[measured] CsBr (Pm-3m): Young's modulus = 22 GPa
[measured] MoS2 (monolayer, approximate value, exfoliated single layer, in the basal plane, 298 K): Young's modulus = 270 GPa
[measured] NiAl (β, along [100]): Young's modulus = 100 GPa
[measured] Al2O3 (R-3c, polycrystal, α, commercial continuous fibre): Young's modulus = 400 GPa
[measured] W (single-crystal wire, 0.9 mm diameter, nearly isotropic): Young's modulus = 386.38 GPa
[measured] Ti (α, commercially pure): Young's modulus = 100 GPa
[measured] SiC (ceramic, approximate, bulk density 2.9 g/cm3): Young's modulus = 427 GPa
[measured] Mn (polycrystal, α, annealed, 673 K): Young's modulus = 169 GPa
[measured] La: Young's modulus = 34.4 GPa
[measured] AlN (ceramic, hot-pressed, 1273 K): Young's modulus = 317 GPa
[measured] C ((111) face, diamond): Young's modulus = 1207 GPa
[measured] Fe (along [111]): Young's modulus = 280 GPa
[measured] Ca3Co4O9 (polycrystal, spark plasma sintered): Young's modulus = 84 GPa
[measured] Mg (P63/mmc, polycrystal, hcp, as-cast, 298 K): Young's modulus = 45 GPa
[measured] Al (polycrystal, rolled): Young's modulus = 68 GPa
[measured] Al2O3 (ceramic, 99.5% Al2O3 ceramic): Young's modulus = 380 GPa
[measured] WC (reinforcement filament or whisker): Young's modulus = 717 GPa
[measured] Mg70Zn30 (amorphous, 293 K): Young's modulus = 35 GPa
[measured] La (polycrystal, 300 K): Young's modulus = 35.2 GPa
[measured] C (amorphous, film, diamond-like carbon, hydrogen-free DLC deposited at 1e-5 Pa): Young's modulus = 650 GPa
[measured] Pd (polycrystal, coarse-grained): Young's modulus = 133 GPa
[measured] ZrB2 (ceramic, extrapolated to zero porosity, 298 K): Young's modulus = 517 GPa
[measured] ZnO (P63mc, wurtzite, average computed from measured stiffnesses): Young's modulus = 124 GPa
[measured] As50S20Se30 (amorphous): Young's modulus = 14 GPa